Reported measurements

formula	refractive index (experimental)
Ca(UO2)2(AsO4)2(H2O)8 (at 589 nm, least principal value)	1.55
TiO2 (film, antireflection coating)	2.3
H6(PO4)2(H2O)1 (at 589 nm, least principal value)	1.485
SmSiO3 (at 589 nm, greatest principal value)	1.76
Ca3MnSb4O14 (at 589 nm, ingersonite, in the basal plane)	1.93
(NH4)3UO2F5 (at 589 nm, tetragonal)	1.495
Al2(PO4)(OH)3 (C2/m, at 589 nm, augelite, least principal value)	1.5736
Ca2Mg5Si8O22(OH)2 (C2/m, at 589 nm, tremolite, greatest principal value)	1.627
SiO2 (powder, mean index, crystalline silica filler, specific gravity 2.65)	1.55
CdSe (at 800 nm, hexagonal, 6mm, in the basal plane)	2.6448
Tb3Ga5O12 (at 1060 nm, 300 K)	1.954
Y3Al5O12 (at 589 nm, garnet)	1.823
CsH2AsO4 (at 632.8 nm, in the basal plane)	1.567
SiO2 (amorphous)	1.444
KNO3 (Pnma, at 687 nm, niter, least principal value)	1.3328
Na0.4Ca0.6Al1.6Si2.4O8 (at 589 nm, plagioclase (labradorite), greatest principal value)	1.568
Ca3(PO4)2 (at 589 nm, along c)	1.604
H2O (P63/mmc, ice Ih, 273.15 K)	1.31
BeO (hexagonal, 293 K)	1.719
K2SO4 (at 671 nm, orthorhombic, middle principal value)	1.4924
GeO2 (quartz-like, in the basal plane)	1.697
SiO2 (at 4000 nm, quartz, in the basal plane, 295 K)	1.466
Rh (at 1500 nm, bulk)	3.1
Mn(AlO2)2 (at 589 nm)	1.848
InSb (at 15000 nm)	3.88
Na6Mg2(CO3)4CrO4 (at 589 nm)	1.555
GaP (at the band-gap photon energy)	3.5
Pb2SO5 (C2/m, at 589 nm, lanarkite, greatest principal value)	2.036
Cs2Co(SO4)2(H2O)6 (at 589 nm, least principal value, 298 K)	1.5057
(NH4)0.635K0.365Al(SO4)2(H2O)12 (at 486 nm)	1.4642
Ta2O5 (film, plasma-anodized film)	2.1
TiO2 (P42/mnm, at 589 nm, rutile, synthetic, along c)	2.903